Experimental results

Task: give the experimental result for K3NaFeCl6 (R-3c, at 589 nm, rinneite, along c).
Answer: refractive index 1.5894

Task: give the experimental result for LiF (at 546.07 nm, 293 K).
Answer: refractive index 1.393

Q: What refractive index has been measured for H2KAl(PO4)2(H2O)1 (at 589 nm, greatest principal value)?
A: 1.539.

Task: give the experimental result for Nd0.05Y0.95Al3(BO3)4 (at 436 nm, along c).
Answer: refractive index 1.718